composition & method & Vickers hardness [kgf/mm²] \\
\hline
RhSb (Pnma, MnP type) & experiment & 350 \\